What is the band gap of LaRu3Si2? It has none, as it is a metal.

E_g(Ce2SiS5) = 2.34 eV.